Researchers measured LiH (average value from cryoscopic systems) and found that its heat of fusion is 21.32 kJ/mol.
Researchers measured CdF2 and found that its heat of fusion is 23 kJ/mol.
Researchers measured PbSiO3 and found that its heat of fusion is 26.02 kJ/mol.
Researchers measured Sn and found that its heat of fusion is 6.987 kJ/mol.
Researchers measured SnBr4 and found that its heat of fusion is 11 kJ/mol.
Researchers measured H2S and found that its heat of fusion is 2.38 kJ/mol.
When GaAs (F-43m, zincblende) is measured, the heat of fusion is 96.7 kJ/mol.
Researchers measured Ca and found that its heat of fusion is 9.204 kJ/mol.
Researchers measured K2CO3 (powder) and found that its heat of fusion is 27.614 kJ/mol.
When Fe3C is measured, the heat of fusion is 51 kJ/mol.
Researchers measured Na and found that its heat of fusion is 2.602 kJ/mol.
When Li2Si2O5 is measured, the heat of fusion is 57.4 kJ/mol.
Researchers measured P and found that its heat of fusion is 0.657 kJ/mol.
When PbCl2 (Pnma, C23) is measured, the heat of fusion is 21.9 kJ/mol.
When LiBO2 is measured, the heat of fusion is 33.9 kJ/mol.
When SiI4 (SnI4 type) is measured, the heat of fusion is 20 kJ/mol.
Researchers measured Al and found that its heat of fusion is 10.68 kJ/mol.
When AlSb is measured, the heat of fusion is 81.8 kJ/mol.
When Ca3B2O6 is measured, the heat of fusion is 144.3 kJ/mol.
When Na2Ca2Si3O9 is measured, the heat of fusion is 91.3 kJ/mol.
When Ar (solid) is measured, the heat of fusion is 1.214 kJ/mol.
Researchers measured LiF (cubic) and found that its heat of fusion is 27.1 kJ/mol.
Researchers measured BaCl2 (cubic) and found that its heat of fusion is 15.98 kJ/mol.
When B2O3 is measured, the heat of fusion is 22.17 kJ/mol.